- Ca2La3(SiO4)2(PO4)O (apatite): unit cell (experimental) a = 9.63 Å, c = 7.1 Å
- TiP2: unit cell (experimental) a = 6.181 Å
- Y0.05Mo0.05Er0.1Bi0.8O1.575 (Fm-3m, ceramic, δ (face-centred cubic), 298 K): unit cell (experimental) a = 5.541 Å
- BeCO3(H2O)4 (hexagonal): unit cell (experimental) a = 5.12 Å
- KH (Fm-3m, rock salt): unit cell (experimental) a = 5.71 Å
- MnAl3 (orthorhombic): unit cell (experimental) a = 14.79 Å, b = 12.6 Å, c = 12.43 Å
- Cr2N (hexagonal): unit cell (experimental) a = 4.811 Å
- WGe2 (I4/mmm, powder, MoSi2 type, W-rich limit of homogeneity range, quenched from 77 kbar synthesis): unit cell (experimental) a = 3.337 Å, c = 8.276 Å
- Sr (P63/mmc, β, hcp (A3), 521 K): unit cell (experimental) a = 4.32 Å, c = 7.064 Å
- LiAl (Fd-3m, B32 (NaTl type)): unit cell (experimental) a = 6.36 Å
- KO2 (β, cubic): unit cell (experimental) a = 6.09 Å
- SnO2 (film, tetragonal, F-doped, spray pyrolysis): unit cell (experimental) c = 3.225 Å
- Cu2(UO2)2(V2O8)(OH)2(H2O)6 (sengierite): unit cell (experimental) a = 10.599 Å, b = 8.093 Å, c = 10.085 Å
- K2Zn(CN)4 (Fd-3m): unit cell (experimental) a = 12.529 Å
- MnB4 (β, tetragonal): unit cell (experimental) a = 6.28 Å, c = 8.38 Å
- ZnLa6Ge2S14: unit cell (experimental) c = 5.826 Å
- Ga1.2In0.8Se3 (γ2, hexagonal): unit cell (experimental) a = 6.864 Å, c = 19.324 Å
- PrAs (Fm-3m, NaCl type (B1)): unit cell (experimental) a = 6 Å
- Pr2Zr2O7 (Fd-3m, pyrochlore): unit cell (experimental) a = 10.715 Å
- KCaNaXeO6 (I4/m, powder, double perovskite): unit cell (experimental) a = 5.75 Å, c = 8.156 Å
- HgAl2Te4 (I-4, defect chalcopyrite, structure assignment marked uncertain, 298 K): unit cell (experimental) a = 6.004 Å, c = 12.11 Å
- InAs: unit cell (experimental) a = 6.083 Å
- AuMg (cP2): unit cell (experimental) a = 3.27 Å
- Re0.7Ta0.3 (I-43m, chi, α-Mn type (A12), composition approximate): unit cell (experimental) a = 9.711 Å